Experimental results

Q: What monoclinic angle β has been measured for Bi2Mo3O12?
A: 115.4 °.

Q: What monoclinic angle β has been measured for Ga9S8Cl11 (monoclinic)?
A: 122.2 °.

Q: What monoclinic angle β has been measured for Fe7Si8O22(OH)2 (grunerite)?
A: 101.9 °.

Q: What monoclinic angle β has been measured for Pb0.5Cr5Se8 (monoclinic)?
A: 104.65 °.

Task: give the experimental result for Mg3Si4O10(OH)2 (talc 2M1, 298 K).
Answer: monoclinic angle β 99.5 °

Task: give the experimental result for In(PO3)3 (monoclinic, cell with a = 1087.6 pm).
Answer: monoclinic angle β 97.77 °

Task: give the experimental result for Ag2.01Tl1.37Pb9.25As19.09Sb0.83S40 (rathite).
Answer: monoclinic angle β 100.7 °

Task: give the experimental result for Na0.6Mn2O4(H2O)1.5 (birnessite).
Answer: monoclinic angle β 103.18 °